Experiments find that Ga2O3 (C2/m, β) has a density of 5.96 g/cm³.
Experiment gives Pb7Bi4Se13 (monoclinic, X-ray density, 100 K) a density of 8.06 g/cm³.
Experiments find that V has a density of 5.96 g/cm³.
Experiments find that MoAl4 has a density of 4.287 g/cm³.